compound & method & reflectance [%] \\
\hline
ZnS (at 1000 nm, wavelength approximate) & experiment & 15.4 \\
Tl2Sb6As4S16 (Pna21, at 640 nm, pierrotite, R2, higher reflectance of polished section) & experiment & 32.1 \\
Cu2S (chalcocite, in air, visible light, rounded) & experiment & 30 \\
NaNO3 (at 22000 nm, in the basal plane) & experiment & 3.5 \\
Pt (at 1000 nm, native platinum mineral, mean of measurements) & experiment & 71 \\
NiSb (P63/mmc, at 589 nm, breithauptite, R'e, apparent extraordinary ray, along c) & experiment & 43.7 \\
MnAl2O4 (at 589 nm, galaxite) & experiment & 9.9 \\
Fe3O4 (at 400 nm, magnetite, mean of many measurements on natural ore, in air, unpolarised) & experiment & 20.8 \\
Al (film, at 635.8 nm, evaporated in ultrahigh vacuum, unoxidized, composite data, 298 K) & experiment & 91.3 \\
TlI (at 52000 nm, residual-ray band) & experiment & 16.3 \\
FeAs2 (at 420 nm, löllingite, minimum) & experiment & 50 \\
InP (at 413.3 nm, derived from measured dielectric function) & experiment & 42.7 \\